Reported measurements

- RbH3(SeO3)2 (optical gap, above transition near -118 C, optical absorption edge): temperature slope of the gap (lab-measured) -0.47 meV/K